Values from experiment

Q: What density has been measured for NaB3O5(H2O)2 (C2/c, ameghinite)?
A: 2.03 g/cm³.

Task: give the experimental result for In (initial density of shock-compression samples).
Answer: density 7.28 g/cm³

Q: What density has been measured for TiO (Fm-3m, NaCl type, vacancies on both sublattices)?
A: 4.93 g/cm³.

Task: give the experimental result for CaNi(CN)4(H2O)5 (orthorhombic).
Answer: density 1.83 g/cm³

Q: What density has been measured for Cu (fcc, depends on mechanical history, 293 K)?
A: 8.95 g/cm³.

Task: give the experimental result for CdTb2S4 (I-43d, Th3P4 type, calculated from lattice parameter).
Answer: density 5.89 g/cm³

Task: give the experimental result for MnGeN2 (Pna21, MgGeN2 type, orthorhombic).
Answer: density 5.388 g/cm³

Q: What density has been measured for RhPS (pyrite type, 298 K)?
A: 6.14 g/cm³.

Task: give the experimental result for ZnMoO4(H2O)2 (P21, calculated from unit cell).
Answer: density 3.36 g/cm³

Task: give the experimental result for I2 (given as specific gravity, 293 K).
Answer: density 4.93 g/cm³

Q: What density has been measured for WBe22?
A: 3.225 g/cm³.

Task: give the experimental result for CaMg(B3O4(OH)3)2(H2O)3 (P2/c, hydroboracite, calculated from X-ray cell).
Answer: density 2.17 g/cm³

Task: give the experimental result for NH4SO3NH2 (specific gravity 60/60 F).
Answer: density 1.769 g/cm³

Task: give the experimental result for (NH4)3Tc2Cl8(H2O)2.
Answer: density 2.3 g/cm³

Task: give the experimental result for Cr2N.
Answer: density 6.51 g/cm³

Task: give the experimental result for KAlSi3O8 (microcline, printed as specific gravity).
Answer: density 2.56 g/cm³

Q: What density has been measured for Na6(SO4)2FCl (Fm-3m, sulphohalite, measured specific gravity)?
A: 2.505 g/cm³.

Q: What density has been measured for TiO2 (I41/amd, anatase, 273 K)?
A: 3.881 g/cm³.

Task: give the experimental result for CaF2 (fluorite, natural, 298 K).
Answer: density 3.186 g/cm³

Q: What density has been measured for Pb3Bi2S6 (xilingolite, calculated from measured cell)?
A: 7.07 g/cm³.

Q: What density has been measured for Cd (P63/mmc, hcp)?
A: 8.634 g/cm³.

Task: give the experimental result for K2NaMoF6 (Fm-3m, powder, elpasolite).
Answer: density 3.2 g/cm³

Q: What density has been measured for Pb4FeSb6S14 (P21/c, jamesonite, X-ray density from lattice constants)?
A: 5.67 g/cm³.

Task: give the experimental result for K2CrO4 (293 K).
Answer: density 2.72 g/cm³